Reported measurements

Hg0.8Ga1.6In1.2S5 (hexagonal) | measured | unit cell a = 3.82 Å, c = 30.929 Å
K2SnCl6 (Fm-3m, K2PtCl6 type) | measured | unit cell a = 9.98 Å
La(Mg0.5Ti0.5)O3 (perovskite type) | measured | unit cell a = 3.932 Å
Ca3Al7(SiO4)3(PO4)4(OH)3(H2O)16.5 (perhamite, hexagonal) | measured | unit cell a = 7.022 Å, c = 20.182 Å
Ca2.25Si3O7.5(OH)1.5(H2O) (tobermorite, orthorhombic sub-cell, true a and b doubled) | measured | unit cell a = 5.586 Å, b = 3.696 Å, c = 22.779 Å
VAl3 (I4/mmm, D0_22, enlarged cell, a is sqrt2 times conventional) | measured | unit cell a = 5.345 Å
Fe2TeO6(H2O)3 (cuzticite) | measured | unit cell a = 5.045 Å, c = 14.63 Å
Ti36Mn44V20 (P63/mmc, C14 Laves) | measured | unit cell a = 4.915 Å, c = 8.011 Å
TmCu2Si2 (I4/mmm, powder, ThCr2Si2 type, 300 K) | measured | unit cell a = 3.925 Å, c = 9.992 Å
FeSe0.5Te0.5 (P4/nmm, powder, refined with 3% excess Fe, 8 K) | measured | unit cell a = 3.792 Å, c = 5.939 Å
Mn(H2O)6SiF6 (J6_1 type) | measured | unit cell a = 9.68 Å, c = 9.77 Å
Pu (β) | measured | unit cell a = 9.284 Å, b = 10.463 Å
Ni2PSn (T5, Ni2PSn type) | measured | unit cell b = 3.589 Å
H2S2O7 | measured | unit cell a = 12.955 Å, b = 13.705 Å, c = 13.164 Å
Ni0.644In0.356 (ε, NiAs (B8) type, 35.6 at.% In) | measured | unit cell a = 4.186 Å, c = 5.163 Å
Ni(NH3)6Br2 (K2PtCl6 type) | measured | unit cell a = 10.34 Å
Y (P63/mmc, hcp) | measured | unit cell a = 3.646 Å, c = 5.731 Å
Ni13Ti8Si6 (G phase, cubic) | measured | unit cell a = 11.198 Å
Ho(Ti0.5W0.5)O4 (I41/a, scheelite) | measured | unit cell a = 5.121 Å, c = 11.001 Å
HLaTa2O7 (powder, layered perovskite) | measured | unit cell a = 3.883 Å, c = 10.924 Å
HgS (cinnabar, B9 type) | measured | unit cell a = 4.14 Å, c = 9.49 Å
Bi2Sr2Gd1.64Ce0.36Cu2O10 (P4/nmm) | measured | unit cell a = 3.851 Å, c = 17.88 Å
V | measured | unit cell a = 3.03 Å
Ti3Cu (L1a) | measured | unit cell a = 4.158 Å, c = 3.594 Å
Mg3Si2O5(OH)4 (P31m, lizardite, natural serpentinite sample) | measured | unit cell c = 7.339 Å
GaSbO4 (powder, tetragonal) | measured | unit cell a = 4.6 Å, c = 3.034 Å
SmCrO3 (orthorhombic) | measured | unit cell b = 5.507 Å
LaHg (Pm-3m, B2 type) | measured | unit cell a = 3.837 Å
LaNb3O9 (monoclinic) | measured | unit cell a = 5.437 Å, b = 7.664 Å, c = 16.323 Å
Zr3Si (P42/n, Ti3P type) | measured | unit cell a = 11.01 Å, c = 5.45 Å
Dy4(SiS4)3 (monoclinic) | measured | unit cell a = 9.813 Å, b = 10.939 Å, c = 16.36 Å
NdZn (Pm-3m, CsCl type, 298 K) | measured | unit cell a = 3.667 Å